formula, source, diffusion prefactor D0 [cm²/s]
"Ca2SiO4 (α, for Ca)", experimental, 0.02
Cu (for H), experimental, 0.011
"Ag (infinite dilution, for In)", experimental, 0.41
"Au (fcc, for Au)", experimental, 0.09
"InSb (for Cd, 681 to 773 K)", experimental, 0.00013
"SiO2 (amorphous, film, for K)", experimental, 0.0008
"Fe (from Curie temperature to 900 C, for Ag)", experimental, 150
"Ca0.67Na0.33Al1.67Si2.33O8 (plagioclase, in air, for Ba, along perpendicular to [010])", experimental, 0.011